composition, source, unit cell
PbTiO3 (tetragonal perovskite), experimental, "a = 3.902 Å, c = 4.143 Å"
"BaF2 (Fm-3m, fluorite type)", experimental, a = 6.2 Å
"ScAlO3 (GdFeO3-type orthorhombic perovskite, 298 K)", experimental, "a = 4.936 Å, b = 5.231 Å, c = 7.201 Å"
"U3Si (Pm-3m, δ', Cu3Au type, phase stable above 765 C)", experimental, a = 4.346 Å
"Ba3W2O9 (R-3c, powder, Cs3Tl2Cl9 type)", experimental, "a = 10.14 Å, c = 13.973 Å"
Po (simple cubic), experimental, a = 3.35 Å
Er (hcp), experimental, a = 3.56 Å
"ZnS (P63mc, wurtzite)", experimental, a = 3.836 Å
NaBr (cF8), experimental, a = 5.97 Å
Yb(PO3)3, experimental, "a = 11.219 Å, b = 19.983 Å, c = 9.999 Å"
NdIr3B2 (ErIr3B2 type), experimental, "a = 5.513 Å, b = 9.54 Å, c = 3.084 Å"
"Mg3Si2O5(OH)4 (antigorite, natural serpentinite sample, orthorhombic six-layer cell)", experimental, b = 9.217 Å